Laboratory data

Mg3Gd (β1 (fcc), precipitate in Mg alloy matrix) | measured | unit cell a = 7.4 Å
Na2CaMg5Si8O22F2 (fluor-richterite, tremolite type) | measured | unit cell a = 9.82 Å, b = 17.96 Å, c = 5.27 Å
Sn (cubic) | measured | unit cell a = 6.5 Å
Ga0.74In0.26Sb | measured | unit cell a = 6.18 Å
Ba5Nb4O15 (P-3m1, Ba5Ta4O15 type) | measured | unit cell a = 5.79 Å, c = 11.75 Å
Ca9.97(PO4)6Cl1.94 (apatite, monoclinic superstructure, unique axis c) | measured | unit cell a = 9.63 Å, b = 19.23 Å, c = 6.78 Å
NaCa3(UO2)(CO3)3(SO4)F(H2O)4 (dehydrated schröckingerite, triclinic cell, dried 4 h at 75 C) | measured | unit cell a = 9.52 Å, b = 9.52 Å, c = 11.1 Å
TiOSO4(H2O) | measured | unit cell a = 8.6 Å, b = 9.79 Å
Mg(NH3)6Cl2 (K2PtCl6 type) | measured | unit cell a = 10.16 Å
Li2Mn4O9 (Fd-3m, powder, spinel type) | measured | unit cell a = 8.17 Å
ZrMo2H3.98 (I41/a, tetragonal, hydrogen content estimated from cell volume) | measured | unit cell a = 5.6 Å, c = 8.08 Å
RhPb2 (I4/mcm, CuAl2 type) | measured | unit cell a = 6.65 Å
CrSb (P63/mmc, NiAs type) | measured | unit cell a = 4.11 Å, c = 5.47 Å
Ru2Ge3 (orthorhombic Ru2Ge3 type) | measured | unit cell b = 9.24 Å
K2VF6 (P-3m1, trigonal K2GeF6 type) | measured | unit cell a = 5.67 Å, c = 4.64 Å
Lu3S4 (Fm-3m, powder, defect NaCl type, composition from refined occupancies, mixed-phase powder) | measured | unit cell a = 5.38 Å
Hg (R-3m, rhombohedral) | measured | unit cell a = 3.46 Å, c = 6.66 Å
TiHg (P4/mmm, L1_0) | measured | unit cell a = 3.01 Å
HgBa2CuO4 (Hg-1201) | measured | unit cell a = 3.85 Å, c = 9.5 Å
Sb2S2Se | measured | unit cell a = 11.54 Å, b = 3.89 Å, c = 11.39 Å
RhNiAs (zaccariniite) | measured | unit cell a = 3.55 Å
Al63.6Pd30.2Fe6.2 (Fm-3, γ, 1/0 cubic approximant, doubled face-centred cell) | measured | unit cell a = 15.52 Å
Fe5Th (CaZn5 type) | measured | unit cell a = 5.13 Å, c = 4.02 Å
GdCa2Fe3Si2O12 (Ia-3d, garnet) | measured | unit cell a = 12.22 Å
Na0.64WO3 (Pm-3m, cubic perovskite) | measured | unit cell a = 3.83 Å
WSBr4 | measured | unit cell a = 9.64 Å, b = 6.02 Å, c = 12.78 Å
Mn2Zr (P63/mmc, MgZn2 type (C14)) | measured | unit cell a = 5.04 Å, c = 8.28 Å
I0.79Co4Sb12 (Im-3, skutterudite) | measured | unit cell a = 9.12 Å
Y3Sc2Al3O12 (Ia-3d, garnet) | measured | unit cell a = 12.27 Å
Rh2MnGa (B2, B2 disordered, doubled L2_1-type cell) | measured | unit cell a = 6.05 Å
TiSe2 (P-3m1) | measured | unit cell a = 3.53 Å
ErAlSi (I41/amd, powder, α-ThSi2 type) | measured | unit cell a = 4.22 Å, c = 14.53 Å